Reported measurements

Q: What effective paramagnetic moment has been measured for CsVCl3 (temperature-dependent, antiferromagnetic exchange, for V, 298 K)?
A: 1.7 μB.

Q: What effective paramagnetic moment has been measured for K3Mn(CN)6 (for Mn, 80 K)?
A: 3.1 μB.

Q: What effective paramagnetic moment has been measured for KMnF4 (for Mn)?
A: 4.87 μB.

Q: What effective paramagnetic moment has been measured for Ni (modified Curie-Weiss fit with constant term, above 1000 K, for Ni, 1000 to 1500 K)?
A: 1.36 μB.

Q: What effective paramagnetic moment has been measured for FeF2 (P42/mnm, rutile, Curie-Weiss fit above about 100 K, for Fe)?
A: 5.56 μB.

Q: What effective paramagnetic moment has been measured for Cr(NH3)6Cl2 (for Cr, 295 K)?
A: 4.85 μB.

Task: give the experimental result for K3Fe(CN)6 (for Fe, 90 K).
Answer: effective paramagnetic moment 1.9 μB

Task: give the experimental result for NpO2 (Fm-3m, fluorite, for Np).
Answer: effective paramagnetic moment 2.95 μB

Task: give the experimental result for Ni0.9111Cu0.0379Si0.0510 (fcc, modified Curie-Weiss fit with Pauli term, for Ni).
Answer: effective paramagnetic moment 1.261 μB

Task: give the experimental result for PrOs4As12 (Im-3, filled skutterudite, for Pr).
Answer: effective paramagnetic moment 3.81 μB

Q: What effective paramagnetic moment has been measured for PrOs4Sb12 (filled skutterudite, for Pr)?
A: 2.97 μB.

Q: What effective paramagnetic moment has been measured for DyCu2Si2 (for Dy)?
A: 10.5 μB.

Q: What effective paramagnetic moment has been measured for TbCu4Al (P6/mmm, CaCu5 type, for Tb)?
A: 9.03 μB.

Task: give the experimental result for PrBa2Cu3O6.9 (ceramic, orthorhombic, modified Curie-Weiss fit above 40 K, for Pr).
Answer: effective paramagnetic moment 3.1 μB

Task: give the experimental result for Pr0.1Y0.9Ni2 (Fd-3m, C15 (MgCu2 type), for Pr).
Answer: effective paramagnetic moment 3.59 μB

Q: What effective paramagnetic moment has been measured for Tm (polycrystal, for Tm)?
A: 7.5 μB.